- CaSO4(H2O)2 (C2/c, at 589 nm, gypsum, coarse-grained natural sample, greatest principal value): refractive index (measured) 1.53
- (NH4)2UO2(SO4)2(H2O)2 (at 589 nm, least principal value): refractive index (measured) 1.558
- SrTiO3 (at 486.1 nm, cubic): refractive index (measured) 2.488
- Ca3Cr2Si3O12 (Ia-3d, at 589 nm, uvarovite): refractive index (measured) 1.86
- FeSO4(H2O)4 (at 589 nm, middle principal value): refractive index (measured) 1.535
- SrCO3 (at 589 nm, strontianite, aragonite type, low end of mineral range, Ca- and Ba-poor, least principal value): refractive index (measured) 1.516
- Na2Mg(SO4)2(H2O)4 (at 589 nm, middle principal value): refractive index (measured) 1.4855
- WO3 (probably γ (monoclinic), tungsten lamp light, along a, 296 K): refractive index (measured) 2.703